Values from experiment

- SnBi4Te7 (trigonal): unit cell (measured) a = 4.39 Å
- GdRu2Ge2 (I4/mmm, CeAl2Ga2 type): unit cell (measured) a = 4.23 Å, c = 9.89 Å